Experimental results

composition	volume thermal expansion coefficient (measured) [10⁻⁶/K]
NaI (Fm-3m, B1, 193 to 273 K)	135
Zr (Hf content below 0.01%, 293 K)	17.68
Co (298 K)	36.9
Pb (300 K)	85.5